Si (whisker, 298 K) by measurement -> Young's modulus 179 GPa
NaCl by measurement -> Young's modulus 37 GPa
Ni80P20 (amorphous, 293 K) by measurement -> Young's modulus 103 GPa
Au (Fm-3m, fcc, annealed at 1173 K, 293 K) by measurement -> Young's modulus 77.47 GPa